Experimental results

## CrTe (P63/mmc, NiAs type, 298 K)
Measured results
unit cell: a = 3.978 Å, c = 6.228 Å

## NaAlSi2O6 (polycrystal, jadeite, recovered from high pressure, in multiphase aggregate)
Measured results
unit cell: c = 5.226 Å

## Cu0.706Zn0.294 (polycrystal, 30 wt% Zn, initial coarse-grained state)
Measured results
unit cell: a = 3.677 Å

## ZrO2 (monoclinic, 298 K)
Measured results
unit cell: a = 5.12 Å, b = 5.17 Å, c = 5.29 Å

## Al2O3 (κ, hexagonal cell)
Measured results
unit cell: a = 9.71 Å, c = 17.86 Å

## K2S2O8 (K4_1 type)
Measured results
unit cell: a = 5.514 Å, b = 7.038 Å, c = 5.116 Å

## BSr2Ca3Cu4O11 (tetragonal, oxygen content 11+delta)
Measured results
unit cell: a = 3.836 Å, c = 17.082 Å

## HgCr2S4 (Fd-3m, spinel, 298 K)
Measured results
unit cell: a = 10.273 Å

## Sb2Te3 (R-3m, powder, 300 K)
Measured results
unit cell: a = 4.269 Å, c = 30.479 Å

## HgTe (298 K)
Measured results
unit cell: a = 6.429 Å

## CoSe2 (Pa-3, C2 (pyrite type))
Measured results
unit cell: a = 5.86 Å

## LaCu3Fe4O12 (Im-3, cubic AA'3B4O12-type perovskite)
Measured results
unit cell: a = 7.429 Å

## DyBa2Cu3O6.25 (film, 123 structure, c-oriented MBE film on MgO, as grown without ozone, oxygen content inferred from c, films typically contain Mo and As impurities)
Measured results
unit cell: c = 11.863 Å

## Na4P4O8S4(H2O)6
Measured results
unit cell: a = 8.815 Å, b = 9.313 Å, c = 14.259 Å

## PbAgSb3S6 (andorite)
Measured results
unit cell: a = 13.03 Å, b = 19.15 Å

## Mn2V2O7
Measured results
unit cell: a = 6.71 Å, b = 8.726 Å, c = 4.97 Å

## Ti (Im-3m, β (bcc, W type), phase stable above 1173 K)
Measured results
unit cell: a = 3.307 Å

## Ca(Nd0.5Ta0.5)O3 (monoclinic)
Measured results
unit cell: a = 4.05 Å, b = 4.05 Å, c = 4.05 Å

## CuBrLaNb2O7 (P4/mmm, average tetragonal cell)
Measured results
unit cell: a = 3.9 Å, c = 11.7 Å

## Nb3Si (Pm-3n, A15, metastable, made by explosive compression)
Measured results
unit cell: a = 5.12 Å

## Hg2GeO4 (thenardite type)
Measured results
unit cell: a = 6.603 Å, b = 10.596 Å, c = 11.485 Å

## PbLiPO4
Measured results
unit cell: a = 7.945 Å, b = 18.46 Å, c = 4.928 Å

## Na2SiO3 (hexagonal)
Measured results
unit cell: a = 6.08 Å

## Sc2FeRu3.2Ir1.8B2 (P4/mbm, 298 K)
Measured results
unit cell: a = 9.345 Å, c = 3.004 Å